When Ti3Sn (P63/mmc, D0_19) is measured, the unit cell is a = 5.921 Å, c = 4.762 Å.
When CdIn2S4 (Fd-3m, spinel) is measured, the unit cell is a = 10.797 Å.